Laboratory data

PbCl2 (Pnma, orthorhombic, from n=1 and n=2 excitons, assumed hydrogenic, exciton series, 5 K) | experimental | band gap 4.86 eV
MoSe2 (bulk, indirect) | experimental | band gap 1.1 eV
ZnO (300 K) | experimental | band gap 3.23 eV
Mo6S3Br6 (Cmcm, (100) face, electronic (quasiparticle) gap, cleaved bulk surface, p-doped, scanning tunnelling spectroscopy) | experimental | band gap 1.64 eV
Si (low-temperature luminescence context) | experimental | band gap 1.16 eV
K4C60 | experimental | band gap 0.5 eV
ZnTe (low temperature, literature value used for acceptor depths) | experimental | band gap 2.39 eV
AlP (F-43m, zincblende, indirect, cryogenic temperature) | experimental | band gap 2.45 eV
InSb (77 K) | experimental | band gap 0.22 eV
RbGeBr3 (perovskite) | experimental | band gap 2.74 eV
AlP (298 K) | experimental | band gap 2.42 eV
CaS (host lattice of activated phosphor) | experimental | band gap 4.8 eV